Experimental results

SrHgGeSe4 (orthorhombic) | experimental | band gap 2.42 eV
In2S3 (film, β, tetragonal, spray-deposited, O and Cl contaminants) | experimental | band gap 2.64 eV
Li2ZnSnSe4 (monoclinic) | experimental | band gap 1.87 eV
OsSi (resistivity vs temperature) | experimental | band gap 0.34 eV
HfSe2 (hexagonal, indirect) | experimental | band gap 1.1 eV
Cs2Sn3S11 (monoclinic) | experimental | band gap 2.64 eV
CuInSe2 (direct) | experimental | band gap 1.01 eV
(TaSe4)2I (Peierls (CDW) gap 2Δ, below the Peierls transition, resistivity) | experimental | band gap 0.26 eV
PbS (rock salt, direct, 300 K) | experimental | band gap 0.41 eV
K10Zn4Ge4S17 | experimental | band gap 3.34 eV
P (red, approximate) | experimental | band gap 1.5 eV
InP (0 K) | experimental | band gap 1.41 eV
Li2In2GeSe6 | experimental | band gap 2.3 eV
Ga0.84Bi1.8Fe0.36SbO7 (Fd-3m, pyrochlore) | experimental | band gap 2.11 eV
Ga0.51In0.49P (film, CuPt-type ordered, ordered regions, MOVPE layer on grooved GaAs, cathodoluminescence) | experimental | band gap 1.83 eV
ZrS3 (ZrSe3 type, indirect, wavelength modulated reflectance) | experimental | band gap 2.0 eV